Experimental results

compound, source, activation energy of diffusion [kcal/mol]
"Fe (polycrystal, α, paramagnetic, for Au, 1073 to 1173 K)", experimental, 62